Measured properties

Task: give the experimental result for Na2Se(H2O)16.
Answer: melting point 40 °C

Q: What melting point has been measured for Sc2O3?
A: 2430 °C.

Q: What melting point has been measured for SnBi4Te7 (trigonal, incongruent)?
A: 590 °C.

Q: What melting point has been measured for Au0.515Zn0.485 (Pm-3m, β′, CsCl type, congruent)?
A: 758 °C.

Task: give the experimental result for CdBr2.
Answer: melting point 580 °C

Q: What melting point has been measured for CoFe2O4 (Fd-3m, inverse spinel)?
A: 1570 °C.

Q: What melting point has been measured for Li2BeCl4 (incongruent)?
A: 367 °C.

Q: What melting point has been measured for RbMnBr3 (congruent)?
A: 452 °C.

Q: What melting point has been measured for Al2O3 (α, approximate)?
A: 2050 °C.

Task: give the experimental result for NaNO3 (trigonal).
Answer: melting point 308 °C

Q: What melting point has been measured for In (fct)?
A: 156 °C.

Task: give the experimental result for Na3ErCl6 (incongruent).
Answer: melting point 542 °C

Q: What melting point has been measured for TlSn2I5?
A: 314 °C.

Task: give the experimental result for SeO2 (P42/mbc, tetragonal, in sealed tube).
Answer: melting point 340 °C

Task: give the experimental result for CeAl2 (congruent).
Answer: melting point 1460 °C

Task: give the experimental result for Rh.
Answer: melting point 1960 °C

Task: give the experimental result for Ag2Te (hessite).
Answer: melting point 959 °C

Q: What melting point has been measured for MgBr2 (hexagonal)?
A: 711 °C.

Task: give the experimental result for WC (P-6m2, WC type).
Answer: melting point 2720 °C

Q: What melting point has been measured for Rb2ReCl6?
A: 970 °C.

Q: What melting point has been measured for Ir (cubic)?
A: 2450 °C.

Task: give the experimental result for CdSe.
Answer: melting point 1230 °C

Q: What melting point has been measured for BaBr2?
A: 880 °C.

Q: What melting point has been measured for S (monoclinic)?
A: 115 °C.